composition & method & static permittivity \\
\hline
ZnO (P63mc, zincite, clamped, along c) & experiment & 8.81 \\
ZnS (F-43m, sphalerite, 77 K) & experiment & 8.08 \\
Ba0.9Ca0.1Ti0.84Zr0.16O3 (ceramic) & experiment & 4800 \\
LiNbO3 (eps22, clamped, congruent, in the basal plane, 298 K) & experiment & 62 \\
S (slowly varying field, along c) & experiment & 4.73 \\
GaN (P63mc, wurtzite, 300 K) & experiment & 9.7 \\
S (at 100 Hz to 1 kHz, along c, 298 K) & experiment & 4.44 \\
K0.5Bi0.5TiO3 (ceramic, perovskite, 91.2% dense, sintered at 1050 C, loss tangent 0.052, 298 K) & experiment & 690 \\
Pb0.988(Ti0.48Zr0.52)0.976Nb0.024O3 (ceramic, along poling axis, unclamped (constant stress), along c) & experiment & 1700 \\
Al2O3 (ceramic, at 8.5 GHz, 533 K) & experiment & 9.6 \\
Ba0.917Ca0.083TiO3 (ceramic, poled, free; 95 wt% BaTiO3, 5 wt% CaTiO3, along c, 298 K) & experiment & 1200 \\
Se (at 300 MHz, 298 K) & experiment & 11 \\
Ba(Tb0.5Nb0.5)O3 (ceramic, perovskite, at microwave frequencies) & experiment & 39 \\
BaTiO3 (unclamped, at 100 kHz, along a, 298 K) & experiment & 3600 \\
RbH2AsO4 (constant stress, in the basal plane) & experiment & 41 \\
BaNd0.8Sm1.2Ti5O14 (ceramic, at microwave frequency) & experiment & 68.8 \\
Ba0.7Sr0.3ZrO3 (ceramic, at 1.6 kHz, 293 K) & experiment & 39 \\
MgO (Fm-3m, rock-salt, stated as temperature-independent, microwave substrate) & experiment & 10 \\
MgO (Fm-3m, NaCl structure, at 10 GHz) & experiment & 9.6 \\
Ba4Nd9.283Bi0.05Ti18O54 (ceramic, microwave frequency) & experiment & 82.2 \\
La0.3Sr0.7Mg0.15Ti0.85O3 (ceramic, at 5.41 GHz) & experiment & 68.3 \\
Li2B4O7 (at 100 kHz, approximate, along c, 298 K) & experiment & 10 \\
PbMg0.1333Nb0.2667Zr0.25Ti0.35O3 (ceramic, Mn-doped, <001> textured 93%, contains 3% BaTiO3 templates, along [001]) & experiment & 3700 \\
PbCO3 & experiment & 24 \\
Al2O3 (alumina, microwave frequency) & experiment & 8.9 \\
Ca2LaNbO6 (ceramic, at 9.4 GHz) & experiment & 20.6 \\
CdGa2S4 (in the basal plane, 300 K) & experiment & 12.3 \\
MgO (from infrared oscillator fit, 295 K) & experiment & 9.64 \\
K0.95Li0.05Ta0.56Nb0.44O3 (unpoled, heating run, loss tangent 0.080, 298 K) & experiment & 6390 \\
Pb0.72La0.28Ti0.93O3 (film, 1 kHz-1 MHz, low field) & experiment & 1400 \\
LiNbO3 (constant stress (free), in the basal plane) & experiment & 84 \\
ZnSe (F-43m, zincblende) & experiment & 9.1 \\